Experimental results

| formula | thermal conductivity [W/(m K)], lab-measured |
|---|---|
| NaF (Fm-3m, 300 K) | 16 |
| Cu (273 K) | 389.1 |